composition & method & melting point [°C] \\
\hline
U2AlCo2 (U3Si2 type, incongruent, ternary peritectic formation temperature) & experiment & 910 \\
Nd1.25Ba1.75Cu3O7 (incongruent (peritectic), DTA peak, in 1% O2 + Ar, oxygen content 7-delta) & experiment & 1070 \\